[experimental] URuGa (P-62m, Fe2P type, along a): unit cell = a = 7.076 Å